Reported measurements

[measured] PbCl2 (cotunnite, orthorhombic): unit cell = a = 4.535 Å, b = 7.62 Å, c = 9.05 Å
[measured] AgGaSe2 (298 K): unit cell = a = 5.99 Å
[measured] Cu0.7Ge0.35Cr1.3Se3 (tetragonal, 65 mol% Cr2Se3): unit cell = a = 12.073 Å, c = 9.204 Å
[measured] NH4B5O6(OH)4 (larderellite): unit cell = a = 11.63 Å, b = 7.615 Å, c = 9.447 Å
[measured] EuFeO3 (orthorhombic): unit cell = a = 5.371 Å
[measured] AgNO2 (orthorhombic): unit cell = a = 3.528 Å, b = 6.172 Å, c = 5.181 Å
[measured] Ca3Li0.30Nb1.80Ga2.9O12 (Ia-3d, garnet, composition is that of the melt): unit cell = a = 12.54 Å
[measured] Ti0.9Zr0.1Mn2.0V0.45 (Laves phase): unit cell = a = 4.9 Å, c = 7.92 Å